Laboratory data

## Ti (at STP)
Measured results
linear thermal expansion coefficient: 8.5 10⁻⁶/K

## Ge (Fd-3m, diamond)
Measured results
linear thermal expansion coefficient: 5.57 10⁻⁶/K

## Ti (hexagonal, along c, 298 K)
Measured results
linear thermal expansion coefficient: 5.6 10⁻⁶/K

## ZnSe (F-43m, sphalerite)
Measured results
linear thermal expansion coefficient: 7.8 10⁻⁶/K

## AlN (ceramic)
Measured results
linear thermal expansion coefficient: 3.4 10⁻⁶/K

## Y3Al5O12 (873 K)
Measured results
linear thermal expansion coefficient: 7.18 10⁻⁶/K

## SiO2 (amorphous, film, undoped)
Measured results
linear thermal expansion coefficient: 0.6 10⁻⁶/K

## Be (500 K)
Measured results
linear thermal expansion coefficient: 15 10⁻⁶/K